composition	hyperfine field (experimental) [kOe]
PdMnSb (F-43m, powder, C1_b, approximate rounded value, low temperature, for Sb)	300
MnBi (for Mn, 77 K)	222.1
Fe3B7O13Br (trigonal boracite, site A, for Fe, 4.2 K)	149.2
Fe (metallic iron standard, for Fe)	331
Ni0.2Fe2.8O4 (Fd-3m, polycrystal, spinel, B (octahedral) site, for Fe, 298 K)	461
Sr2.5Ca11.5Cu24O41 (transferred field at non-magnetic chain Cu3+ (B') site, below Neel temperature, for Cu)	1.1
Fe3O4 (Fd-3m, polycrystal, spinel, B (octahedral) site, for Fe, 298 K)	461
Fe3O4 (B sites, for Fe, 300 K)	470
PdEu2 (for Eu, 4.2 K)	148
Sm2Fe17N2.6 (weighted average over sites, for Fe, 85 K)	353
Fe2O3 (α, dilute Sn4+ dopant, below Morin temperature, for Sn, 77 K)	132
GdFe3 (R-3m, PuNi3 type, h3 site, for Fe, 4.2 K)	236
Fe3(PO4)2(OH)2(H2O)6 (ferrostrunzite, minority Fe3+ at the Mn position of strunzite structure, component S3, for Fe, 5 K)	552
GdCo3 (hexagonal site, for Gd, 4.2 K)	47
Fe72Pt28 (atomically disordered, for Fe, 4.2 K)	363
Fe4N (corner Fe site, for Fe)	345